Experimental results

| formula | linear thermal expansion coefficient [10⁻⁶/K], measured |
|---|---|
| SiO2 (in the basal plane, 273 to 353 K) | 13 |
| KCl (300 K) | 36 |
| CaF2 (Fm-3m, fluorite) | 19 |
| ZnAl2O4 (298 to 1473 K) | 8.9 |
| LaNi0.2Co0.4Fe0.4O3 (oxygen-nonstoichiometric (3-δ), may include chemical expansion, 298 to 1173 K) | 17 |
| Ti (100 K) | 4 |
| Ge (diamond, 298 K) | 6 |
| SiC (β, 600 K) | 4.5 |
| Y (hexagonal, in the basal plane, 298 K) | 4.5 |
| GaP (F-43m, sphalerite) | 4.7 |
| Ta (Im-3m, bcc, 298 K) | 5.9 |
| SiO2 (amorphous, vitreous silica, 300 K) | 0.42 |